Experiment gives Fe (adiabatic, 298 K) an elastic constant C44 of 118 GPa.